Measured properties

- Ca2(HPO3OH)(SO4)(H2O)4 (ardealite): unit cell (measured) a = 5.72 Å, b = 30.95 Å, c = 6.26 Å
- SmBa2Cu3O7 (film, oxygen content not determined (written O6+delta); approximate; c-axis oriented MOCVD film on MgO or SrTiO3): unit cell (measured) c = 11.71 Å
- FePSe (arsenopyrite type, 298 K): unit cell (measured) c = 5.832 Å
- K2SiF6 (Fm-3m, powder, hieratite): unit cell (measured) a = 8.184 Å
- FePO4(H2O)2 (phosphosiderite, monoclinic): unit cell (measured) a = 8.67 Å, b = 9.79 Å, c = 5.3 Å
- AlO(OH) (boehmite): unit cell (measured) a = 3.693 Å, b = 12.221 Å, c = 2.865 Å
- HgGa2S4 (tetragonal): unit cell (measured) a = 5.507 Å, c = 10.23 Å
- Ta3Ge (I-4, powder, Fe3P type): unit cell (measured) a = 10.342 Å, c = 5.153 Å
- (NH4)2SrFe(NO2)6: unit cell (measured) a = 10.36 Å
- SnO2 (film, tetragonal, 2 wt% Al-doped, nanocrystalline, 4.2 nm crystallites, 298 K): unit cell (measured) a = 4.74 Å
- YHO (film, fcc): unit cell (measured) a = 5.34 Å
- Ce (Fm-3m, fcc, fcc phase stable above the dhcp phase): unit cell (measured) a = 5.16 Å